Going from HgEuGeSe4 to Cd2Hg2Br2S2, the band gap rises from 1.97 eV to 2.41 eV.